Experimental results

GaN (P63mc, wurtzite) by measurement -> bulk modulus 188 GPa
KCl (150 K) by measurement -> bulk modulus 19.4 GPa
LiH (polycrystal, 7Li isotope, adiabatic, 298 K) by measurement -> bulk modulus 31.4 GPa
Al (0 K) by measurement -> bulk modulus 79.4 GPa
Ag0.9378Pd0.0622 (from (C11+2C12)/3) by measurement -> bulk modulus 106.4 GPa
CsCl by measurement -> bulk modulus 18.2 GPa
GaSb (from single-crystal elastic constants, 298 K) by measurement -> bulk modulus 56.4 GPa
Ti (α, close-packed hexagonal) by measurement -> bulk modulus 105.1 GPa